Experimental results

In the laboratory, Al2O3 (sapphire, 1473 K) shows a thermal conductivity of 8.79 W/(m K).
In the laboratory, NaAlSi3O8 (albite, bulk average, natural mineral, from water-saturated powder) shows a thermal conductivity of 2.3 W/(m K).
According to lab measurements, Pt (873 K) has a thermal conductivity of 76 W/(m K).
According to lab measurements, Cs (100 K) has a thermal conductivity of 40 W/(m K).
According to lab measurements, BeO (ceramic, 3-7% porosity, 373 K) has a thermal conductivity of 209.2 W/(m K).
According to lab measurements, Ag0.9963Au0.0037 (100 K) has a thermal conductivity of 360 W/(m K).
According to lab measurements, SiO2 (amorphous, quartz glass) has a thermal conductivity of 1.59 W/(m K).
In the laboratory, Ag (293 to 373 K) shows a thermal conductivity of 418 W/(m K).
In the laboratory, Al2O3 (ceramic, 99.8% purity, 293 K) shows a thermal conductivity of 35 W/(m K).
According to lab measurements, Al2O3 (ceramic, 1400 K) has a thermal conductivity of 5.8 W/(m K).
In the laboratory, Be shows a thermal conductivity of 188 W/(m K).
In the laboratory, SrTiO3 (300 K) shows a thermal conductivity of 11.2 W/(m K).
According to lab measurements, Mo (100 K) has a thermal conductivity of 178 W/(m K).
According to lab measurements, Al2O3 (ceramic, hot pressed) has a thermal conductivity of 29 W/(m K).
According to lab measurements, Cd (hcp, 293 K) has a thermal conductivity of 92 W/(m K).
According to lab measurements, IrSb3 (skutterudite, approximate value) has a thermal conductivity of 16 W/(m K).
According to lab measurements, VSi2 (1100 K) has a thermal conductivity of 27.4 W/(m K).
In the laboratory, Y3Al5O12 (Ia-3d, garnet, undoped) shows a thermal conductivity of 11.7 W/(m K).
According to lab measurements, Pt (recommended values, high purity, RRR about 1000, 700 K) has a thermal conductivity of 74 W/(m K).
According to lab measurements, Mo (99.84% pure, 1273 K) has a thermal conductivity of 98.855 W/(m K).
According to lab measurements, AlN (ceramic, 5 wt% Y2O3 sintering aid, annealed 10 h at 1800 C, 298 K) has a thermal conductivity of 221 W/(m K).
In the laboratory, NaCl (rock salt, 298 K) shows a thermal conductivity of 6.4 W/(m K).
According to lab measurements, KCl (grown from melt, 83 K) has a thermal conductivity of 40.2 W/(m K).
In the laboratory, SiO2 (amorphous, vitreous, 373 K) shows a thermal conductivity of 1.7 W/(m K).
In the laboratory, Tb (polycrystal, 173.2 K) shows a thermal conductivity of 11 W/(m K).
In the laboratory, U (γ, 1073 K) shows a thermal conductivity of 42.3 W/(m K).
According to lab measurements, Sc1.94Yb0.06O3 (Ia-3, bixbyite, doped with 3% Yb, 303 K) has a thermal conductivity of 6.6 W/(m K).
According to lab measurements, Sn (polycrystal, 99.98 wt% Sn, chill-cast) has a thermal conductivity of 66.8 W/(m K).
In the laboratory, ZrH1.66 (face-centred cubic, 286 K) shows a thermal conductivity of 16.7 W/(m K).
In the laboratory, Zn (673 K) shows a thermal conductivity of 93.5 W/(m K).
In the laboratory, Pd0.503Ag0.497 (293 K) shows a thermal conductivity of 34 W/(m K).
In the laboratory, SiO2 (amorphous, fused silica, 300 K) shows a thermal conductivity of 1.37 W/(m K).